Laboratory data

## Fe0.923Si0.077
Measured results
Curie temperature: 1008 K

## YCo8.5V3.5 (I4/mmm, ThMn12 type)
Measured results
Curie temperature: 77 K

## CsFeF3 (P63/mmc, 6H, ferrimagnetic ordering)
Measured results
Curie temperature: 60 K

## Sm0.67Sr0.33MnO3 (minimum of dχ/dT at 8 kHz; ferromagnetic clusters in magnetically inhomogeneous sample)
Measured results
Curie temperature: 79 K

## Ni2Mn0.7Cu0.3Ga0.84Al0.16 (polycrystal, coincides with martensitic transition)
Measured results
Curie temperature: 293 K

## Gd2.8S4
Measured results
Curie temperature: 58 K

## Dy (ferromagnetic to spiral order transition)
Measured results
Curie temperature: 85 K

## NdOs4As12
Measured results
Curie temperature: 1.1 K

## U3As4
Measured results
Curie temperature: 197 K

## EuB6 (upper of two transitions, onset of weak ferromagnetism, approximate)
Measured results
Curie temperature: 14 K

## Sr2.5La1.5Mn3O9.98 (approximate)
Measured results
Curie temperature: 130 K

## HoRh4B4
Measured results
Curie temperature: 6.6 K

## La0.9Nd0.1Fe12B6 (low field, first-order transition)
Measured results
Curie temperature: 58 K

## Ca2FeOsO6 (P21/c)
Measured results
Curie temperature: 320 K

## FePd
Measured results
Curie temperature: 760 K

## La0.7Sr0.3Mn0.9Ti0.1O3
Measured results
Curie temperature: 236 K

## CuCr0.3Rh1.7Se4 (Fd-3m, spinel)
Measured results
Curie temperature: 80 K

## Fe6(OH)12CO3(H2O)3 (green rust, x = 1/3, ferrimagnetic ordering, synthetic)
Measured results
Curie temperature: 5 K

## Pd2MnGe
Measured results
Curie temperature: 170 K

## SmIr2 (Fd-3m, cubic Laves)
Measured results
Curie temperature: 37 K

## Ni49Fe18Ga27Co6
Measured results
Curie temperature: 405 K

## ErFeNi4
Measured results
Curie temperature: 418 K

## La0.65Ca0.35MnO3 (perovskite)
Measured results
Curie temperature: 245 K

## Gd (P63/mmc, hcp)
Measured results
Curie temperature: 290 K